[measured] BN (β (borazon)): density = 3.5 g/cm³
[measured] UO2 (theoretical (full) density): density = 11 g/cm³
[measured] Eu (293 K): density = 5.3 g/cm³
[measured] KAlSiO4: density = 2.6 g/cm³
[measured] CdY4S7 (monoclinic, X-ray density): density = 4.3 g/cm³
[measured] Eu (cubic): density = 5.2 g/cm³
[measured] Ag3AuTe2 (petzite, cubic): density = 8.7 g/cm³
[measured] MgHPO4(H2O)7 (C2/c, phosphorrösslerite): density = 1.7 g/cm³
[measured] H2O (ice IV): density = 1.3 g/cm³
[measured] BaCO3 (γ (orthorhombic)): density = 4.3 g/cm³
[measured] SiC (α, theoretical full density): density = 3.2 g/cm³
[measured] NaSr(BO3) (P21/c, powder, X-ray density): density = 3.8 g/cm³
[measured] FeSb2S4 (Pnma, berthierite): density = 4.6 g/cm³
[measured] Bi2S3 (Pnma, bismuthinite, calculated from cell): density = 6.8 g/cm³
[measured] KTiOAsO4 (orthorhombic): density = 3.5 g/cm³
[measured] Si3N4 (theoretical (fully dense) density): density = 3.2 g/cm³
[measured] CsCl (293 K): density = 4 g/cm³
[measured] KAl3Si3O10(OH)2 (muscovite, given as specific gravity): density = 2.7 g/cm³
[measured] Pt6Si5: density = 13 g/cm³
[measured] GeTe: density = 6.2 g/cm³
[measured] SiO2 (β-quartz, 1000 K): density = 2.5 g/cm³
[measured] MnCr2O4 (Fd-3m, spinel): density = 5 g/cm³
[measured] Ag (ccp, 293 K): density = 10 g/cm³
[measured] CaTiO3 (perovskite type): density = 4 g/cm³